NH4H2PO4 by measurement -> elastic constant C44 8.6 GPa
Lu (P63/mmc, hcp) by measurement -> elastic constant C44 27 GPa
BN (F-43m, zincblende) by measurement -> elastic constant C44 480 GPa
Ni (adiabatic, 298 K) by measurement -> elastic constant C44 124 GPa
Al2MgO4 (Fd-3m, spinel) by measurement -> elastic constant C44 153 GPa
NaF (Fm-3m, B1, adiabatic, 298 K) by measurement -> elastic constant C44 28 GPa
W by measurement -> elastic constant C44 152 GPa
Co (P63/mmc, hcp, 298 K) by measurement -> elastic constant C44 76 GPa
Al (adiabatic, 293 K) by measurement -> elastic constant C44 28 GPa
NaCl by measurement -> elastic constant C44 13 GPa
Cu (Fm-3m, fcc) by measurement -> elastic constant C44 82 GPa
In by measurement -> elastic constant C44 6.5 GPa
MgSiO3 (enstatite, orthorhombic, adiabatic, 298 K) by measurement -> elastic constant C44 78 GPa
Kr (solid, 115 K) by measurement -> elastic constant C44 1.4 GPa
SrSO4 (celestite, 298 K) by measurement -> elastic constant C44 14 GPa
CuZn (β-brass, 298 K) by measurement -> elastic constant C44 82 GPa
CaF2 (fluorite, 293 K) by measurement -> elastic constant C44 35 GPa
H2 (solid, deuterium (D2), 4.2 K) by measurement -> elastic constant C44 0.23 GPa
Nb0.248Mo0.752 (Im-3m, bcc, 300 K) by measurement -> elastic constant C44 89 GPa
Ag0.9866Cd0.0134 (298 K) by measurement -> elastic constant C44 46 GPa
RbBr (Fm-3m, NaCl structure, adiabatic, 298 K) by measurement -> elastic constant C44 3.8 GPa
Tb (P63/mmc, α, hcp, adiabatic, 300 K) by measurement -> elastic constant C44 21 GPa
CsBr (300 K) by measurement -> elastic constant C44 7.6 GPa
Gd3Fe5O12 (Ia-3d, garnet, 298 K) by measurement -> elastic constant C44 74 GPa